Experimental results

InAs (F-43m, zincblende, 4 K) by measurement -> electronic permittivity 12.3
KBr (at 589 nm, at sodium D line, not extrapolated to infinite wavelength) by measurement -> electronic permittivity 2.432
ZnO (optical frequencies) by measurement -> electronic permittivity 3.7
GaN (P63mc, wurtzite) by measurement -> electronic permittivity 5.35
GaN (wurtzite) by measurement -> electronic permittivity 5.35
TlSe by measurement -> electronic permittivity 12
BeO (square of refractive index) by measurement -> electronic permittivity 2.95
InSb by measurement -> electronic permittivity 16
BaS by measurement -> electronic permittivity 4.21
Sb2Te3 (R-3m, in the basal plane) by measurement -> electronic permittivity 50
InAs (table mostly at 300 K) by measurement -> electronic permittivity 12.3
Pb0.83Sn0.17Te (Fm-3m, 1e+20 carriers per cm³, NaCl type, p-type, Drude fit, 77 K) by measurement -> electronic permittivity 35.1
AgF (Fm-3m, NaCl type) by measurement -> electronic permittivity 3
GaP (F-43m, zincblende) by measurement -> electronic permittivity 8.8
PbSe (Fm-3m, NaCl type, 77 K) by measurement -> electronic permittivity 25.2
KCl (Fm-3m, NaCl type) by measurement -> electronic permittivity 2.13